Experiment gives CuPt (hongshiite) a density of 15.63 g/cm³. Experiments find that Th3Si2 (P4/mbm, D5a, calculated from lattice constants) has a density of 9.8 g/cm³. Experiments find that Mg6Si7Cu16 (Fm-3m, Th6Mn23 type) has a density of 5.57 g/cm³. Experiments find that Ca3NbGa3Si2O14 (langasite type, 298 K) has a density of 4.15 g/cm³. Experiment gives Mn5Si2O8(OH)2 (P21/c, alleghanyite) a density of 4.02 g/cm³. Experiment gives CoSb (hexagonal, 298 K) a density of 8.8 g/cm³. Experiment gives Pb(OH)Cl (laurionite, specific gravity) a density of 6.24 g/cm³. Experiment gives KHCO3 (P21/c, monoclinic) a density of 2.17 g/cm³. Experiments find that Mg1.9V3O8 (monoclinic, calculated from X-ray cell) has a density of 3.41 g/cm³. Experiments find that Cd (at STP) has a density of 8.65 g/cm³. Experiment gives CaMoO3 (perovskite type) a density of 5.171 g/cm³. Experiment gives MgTiO3 (hexagonal, approximate) a density of 4 g/cm³. Experiments find that MgSO4(H2O) (kieserite, calculated crystallographic density) has a density of 2.571 g/cm³. Experiments find that SrSO4 (Pnma, celestite) has a density of 3.9 g/cm³. Experiment gives W (drawn wire) a density of 19.3 g/cm³. Experiment gives ZnCl2 (I-42d, α, calculated from lattice parameters) a density of 3 g/cm³. Experiment gives Mn5Si2 (P41212, low-temperature, Mn5Si2 type) a density of 6.353 g/cm³. Experiment gives (ZrO2)9(Y2O3) (cubic zirconia, varies slightly with composition) a density of 6 g/cm³. Experiments find that Ni(NH3)6Cl2 has a density of 1.47 g/cm³. Experiments find that ZnSO4 (Pnma, zinkosite, 298 K) has a density of 3.883 g/cm³. Experiment gives Sb7S8Br2(AlCl4)3 (orthorhombic, calculated from X-ray cell, 100 K) a density of 3.349 g/cm³. Experiment gives Mn2(OH)3Cl (kempite) a density of 2.94 g/cm³. Experiment gives Cu (hammered, 273 K) a density of 8.9 g/cm³. Experiments find that Mn2B has a density of 7.2 g/cm³.